{"formula": "CuFe2O4 (film, tetragonal spinel, uniaxial Ku, annealed epitaxial film on spinel substrate, easy axis perpendicular to film, approximate)", "source": "experimental", "magnetic anisotropy constant [MJ/m³]": 0.06}
{"formula": "Gd2Co14B (4.2 K)", "source": "experimental", "magnetic anisotropy constant [MJ/m³]": -1.3}
{"formula": "Fe0.10Co0.10Ni0.80 (Fm-3m, fcc, K1; alloy percentages not stated as at.% or wt.%, 789 K)", "source": "experimental", "magnetic anisotropy constant [MJ/m³]": -0.00032}
{"formula": "Co0.3Fe0.7 (nominal composition, 298 K)", "source": "experimental", "magnetic anisotropy constant [MJ/m³]": 0.01}
{"formula": "Ni (cubic, K1, 298 K)", "source": "experimental", "magnetic anisotropy constant [MJ/m³]": -0.005}
{"formula": "Y2.6Sm0.4Ga1.2Fe3.8O12 (film, uniaxial Ku of [111] epitaxial film, not cubic K1; nominal composition)", "source": "experimental", "magnetic anisotropy constant [MJ/m³]": 0.0014}
{"formula": "Mg0.95Fe2.05O4 (polycrystal, spinel, K1, 299 K)", "source": "experimental", "magnetic anisotropy constant [MJ/m³]": -0.0033}
{"formula": "SmFe11Ti (298 K)", "source": "experimental", "magnetic anisotropy constant [MJ/m³]": 4.8}